Q: What stacking-fault energy has been measured for Ag0.94Sn0.06 (intrinsic fault, 298 K)?
A: 0.007 J/m².